Values from experiment

compound, source, elastic constant C13 [GPa]
"CaB2Si2O8 (danburite, 298 K)", measured, 64
"NH4H2AsO4 (I-42d, 293 K)", measured, 18
Al2O3 (rhombohedral), measured, 117
"SiC (P63mc, 6H)", measured, 50